Measured properties

Fe0.942Si0.058 (3 wt% Si, grain-oriented) | measured | resistivity 47 μΩ cm
Os (residual resistivity subtracted, 900 K) | measured | resistivity 26 μΩ cm
Pt0.826Rh0.174 (10 wt% Rh, 1473 K) | measured | resistivity 51.4 μΩ cm
YSi2 (film, 293 K) | measured | resistivity 50 μΩ cm
Cd (77 K) | measured | resistivity 1.6 μΩ cm
Ta (293 K) | measured | resistivity 12.4 μΩ cm
Pu (δ', 735 K) | measured | resistivity 105 μΩ cm
Cu (Fm-3m, fcc, 273 K) | measured | resistivity 1.55 μΩ cm
Re (293 K) | measured | resistivity 16.9 μΩ cm
Cu (293 K) | measured | resistivity 1.84 μΩ cm
Ta (1903 K) | measured | resistivity 71 μΩ cm
LaOFeAs (approximate, undoped parent compound, 300 K) | measured | resistivity 4500 μΩ cm